Laboratory data

Li (standard enthalpy of sublimation) by measurement -> cohesive energy 155.2 kJ/mol
Fe (atomization enthalpy at 298 K, 298 K) by measurement -> cohesive energy 416 kJ/mol
MgSO4 (enthalpy of atomisation at 298 K, 298 K) by measurement -> cohesive energy 2708.1 kJ/mol
Na (sublimation enthalpy) by measurement -> cohesive energy 107 kJ/mol
Ti (enthalpy of atomization at 298 K, 298 K) by measurement -> cohesive energy 471 kJ/mol
Tb (sublimation enthalpy to monatomic gas at 298 K, 298 K) by measurement -> cohesive energy 388.7 kJ/mol
Cu (standard enthalpy of atomisation) by measurement -> cohesive energy 337.4 kJ/mol
Au (Fm-3m, fcc, heat of atomization) by measurement -> cohesive energy 354 kJ/mol
Ag (heat of atomization at 298 K, 298 K) by measurement -> cohesive energy 286 kJ/mol
Sn (standard atomisation enthalpy at 298 K, 298.15 K) by measurement -> cohesive energy 301 kJ/mol
Ir (enthalpy of atomisation at 298 K, from standard state, 298 K) by measurement -> cohesive energy 669 kJ/mol
P (atomisation enthalpy at 25 C, 298 K) by measurement -> cohesive energy 316.7 kJ/mol
Tl (P63/mmc, hcp, atomisation energy) by measurement -> cohesive energy 182 kJ/mol
Pd (standard sublimation enthalpy, 298 K) by measurement -> cohesive energy 376.6 kJ/mol
Cu (heat of atomization at 298 K, 298 K) by measurement -> cohesive energy 339 kJ/mol
Be (hcp, heat of atomization) by measurement -> cohesive energy 322 kJ/mol